Experimental results

composition & method & unit cell \\
\hline
LaBeAl3 (I4/mmm, BaAl4 type) & experiment & a = 4.28 Å, c = 10.58 Å \\
Y3Sc2Al3O12 (Ia-3d, garnet) & experiment & a = 12.271 Å \\
Pt2In3 (P-3m1, D5_13) & experiment & a = 4.53 Å, c = 5.51 Å \\
Cs2Mn(NH2)4 (monoclinic) & experiment & a = 7.08 Å, b = 9.3 Å, c = 12.35 Å \\
Mn0.25Pt0.75O2 (powder, orthorhombic CaCl2 type) & experiment & a = 4.428 Å, b = 4.561 Å, c = 3.083 Å \\
Ca2SiO4 (powder, β, P21/n setting, sintered at 1100 °C) & experiment & a = 5.512 Å, b = 6.757 Å, c = 9.315 Å \\
HoSe (Fm-3m, NaCl type) & experiment & a = 5.68 Å \\
NaLiSi2O5(H2O)2 (silinaite) & experiment & a = 5.061 Å, b = 8.334 Å, c = 14.383 Å \\
Al3Ti (tI8) & experiment & a = 3.85 Å \\
Ni0.5Co0.5SbS (willyamite, natural mineral, Broken Hill) & experiment & a = 5.918 Å \\
CsCl (Fm-3m, rocksalt) & experiment & a = 7.02 Å \\
Ca10B2Si8O29(H2O)12.5 (oyelite, orthorhombic) & experiment & a = 11.25 Å, b = 7.25 Å, c = 20.46 Å \\